Task: give the experimental result for AlN (in inert gas).
Answer: melting point 2800 °C

Task: give the experimental result for BeO (rounded to nearest 100 °C).
Answer: melting point 2500 °C

Task: give the experimental result for Y2O3 (approximate, from phase diagram).
Answer: melting point 2430 °C

Q: What melting point has been measured for In (distorted cubic close-packed)?
A: 156 °C.